| formula | transition pressure [GPa], measured |
|---|---|
| MgGeO3 (perovskite, to post-perovskite (CaIrO3 type), growth observed at this pressure, Anderson Au pressure scale, 1325 K) | 63.2 |
| La (P63/mmc, α (hP4, α-La type), to β, fcc Cu type) | 2.3 |
| AlN (P63mc, polycrystal, wurtzite, to B1 type, shock compression, grain size about 2 um, approximate) | 22 |
| Co2SiO4 (olivine, to spinel or beta-phase structure, approximate value, 1273 K) | 7 |
| BaFe1.39Cr0.61As2 (I4/mmm, powder, ThCr2Si2 type, to isostructural collapsed tetragonal, from c/a kink, 298 K) | 20.3 |
| CsMnO4 (II, to III, 473 K) | 3.6677 |
| Si (Fd-3m, diamond, to beta-Sn structure) | 12 |
| H2S (to phase IV, approximate, 298 K) | 10 |
| Ga (to Ga-V, 300 K) | 10.5 |
| KNbO3 (from the ambient phase to first new crystalline phase, 298 K) | 2 |
| Pr (P63/mmc, hP4-La type, to cF4-Cu type, 298 K) | 4 |
| KNO2 (382.5 K) | 0.98067 |